Laboratory data

In the laboratory, MgO (200 K) shows a thermal conductivity of 91 W/(m K).
In the laboratory, Rb8Sn44 (clathrate-I, 200 K) shows a thermal conductivity of 1.7 W/(m K).